Nb3Tl
Band gap: 0 eV

InTl
Band gap: 0 eV

Tl2S5
Band gap: 1.5 eV

AgTlTe2
Band gap: 0.6 eV